Values from experiment

compound & method & elastic constant C12 [GPa] \\
\hline
CaMoO4 & experiment & 66 \\
SiO2 (quartz) & experiment & 7 \\